Values from experiment

Measurements on Li2Mg5 (congruent maximum of Li-Mg solid solution, not an established compound) yield a melting point of 592 °C.
By experiment, one obtains for RbCaCl3 a melting point of 855 °C.
Measurements on HgF2 (Fm-3m, fluorite (C1)) yield a melting point of 645 °C.
By experiment, one obtains for MgCl2 (R-3m, chloromagnesite) a melting point of 714 °C.